Reported measurements

Researchers measured Cs2S2 and found that its density is 3.83 g/cm³.
When Pb7S2Br10 (X-ray density) is measured, the density is 6.76 g/cm³.
When Er2SnSe4 (hexagonal) is measured, the density is 6.54 g/cm³.
When Ge4Sb2Te7 (cubic, calculated from lattice parameters) is measured, the density is 6.307 g/cm³.
Researchers measured FeCO3 and found that its density is 3.84 g/cm³.
Researchers measured Ni3(AsO4)2 (P21/c, monoclinic) and found that its density is 5.37 g/cm³.
When GeO2 (P3121, trigonal, C8 type) is measured, the density is 4.23 g/cm³.
Researchers measured PbSnS3 (orthorhombic, calculated from X-ray cell) and found that its density is 6.01 g/cm³.
Researchers measured Zn(UO2)2(AsO4)2(H2O)10 (metalodevite) and found that its density is 4.01 g/cm³.
Researchers measured CuY3GeSe7 (hexagonal, calculated from X-ray cell) and found that its density is 5.773 g/cm³.
Researchers measured Al2O3 (ceramic, 99% purity) and found that its density is 3.9 g/cm³.
Researchers measured Al2SiO4F2 (topaz, natural, 298 K) and found that its density is 3.531 g/cm³.